Values from experiment

According to lab measurements, V (200 K) has a thermal conductivity of 31.5 W/(m K).

According to lab measurements, Zn0.995Ga0.005O (high energy wet milled, 300 K) has a thermal conductivity of 26.9 W/(m K).

According to lab measurements, Ni (473 K) has a thermal conductivity of 74.2 W/(m K).

In the laboratory, SiO2 (amorphous, 1503 K) shows a thermal conductivity of 1.87 W/(m K).

In the laboratory, Ga (along b, 80 K) shows a thermal conductivity of 98 W/(m K).

In the laboratory, EuB6 (cubic) shows a thermal conductivity of 23 W/(m K).

According to lab measurements, Al2O3 (polycrystal, bulk, dense) has a thermal conductivity of 36 W/(m K).

According to lab measurements, MgAl2O4 (ceramic, spinel) has a thermal conductivity of 15.1 W/(m K).

According to lab measurements, Ti (polycrystal, 99.7% purity) has a thermal conductivity of 16.7 W/(m K).

In the laboratory, SiC (ceramic, hot-pressed, typical grade, 298 K) shows a thermal conductivity of 80 W/(m K).

In the laboratory, AlN (ceramic, sintered with 8% Y2O3, yttrium aluminate second phase) shows a thermal conductivity of 180 W/(m K).

In the laboratory, Ho (P63/mmc, hcp, 298 K) shows a thermal conductivity of 16.2 W/(m K).

According to lab measurements, Al2O3 (99% alumina) has a thermal conductivity of 29 W/(m K).

According to lab measurements, Ag has a thermal conductivity of 391 W/(m K).

In the laboratory, ZrO2 (approximate value, 673 K) shows a thermal conductivity of 2 W/(m K).

In the laboratory, SiC (ceramic, alpha, hot-pressed, 298 K) shows a thermal conductivity of 155 W/(m K).

According to lab measurements, Si (125 K) has a thermal conductivity of 598.6 W/(m K).

According to lab measurements, Ni (listed for metal coatings, 298 K) has a thermal conductivity of 90.7 W/(m K).

According to lab measurements, Al2O3 (ceramic, 99.7% pure, density 3.9 g/cm3) has a thermal conductivity of 26 W/(m K).

According to lab measurements, Sb2Te3 has a thermal conductivity of 2.5 W/(m K).

According to lab measurements, Mo (1500 K) has a thermal conductivity of 97.2 W/(m K).

According to lab measurements, SiO2 (low-quartz, average over crystal directions, 298 K) has a thermal conductivity of 7.6 W/(m K).

In the laboratory, Sb (773 K) shows a thermal conductivity of 20.1 W/(m K).

In the laboratory, Ag (173 K) shows a thermal conductivity of 430 W/(m K).

In the laboratory, Nb2AlC (298 K) shows a thermal conductivity of 29 W/(m K).

According to lab measurements, Bi2Te2.7Se0.3 (film, n-type, nanocrystalline, 60 nm grains, annealed 250 C, 300 K) has a thermal conductivity of 0.8 W/(m K).

In the laboratory, Zr0.2Hf0.2Ce0.2Ti0.2Sn0.2O2 (Fm-3m, fluorite, 298 K) shows a thermal conductivity of 1.3 W/(m K).

In the laboratory, Pb (Fm-3m, fcc, 300 K) shows a thermal conductivity of 35.2 W/(m K).

According to lab measurements, Zn (298 K) has a thermal conductivity of 122 W/(m K).

In the laboratory, MgO (at theoretical density, 873 K) shows a thermal conductivity of 11.51 W/(m K).

According to lab measurements, MgAl2O4 (ceramic, spinel, corrected to zero porosity, 473 K) has a thermal conductivity of 12.9 W/(m K).

According to lab measurements, V2O5 (373 K) has a thermal conductivity of 3.45 W/(m K).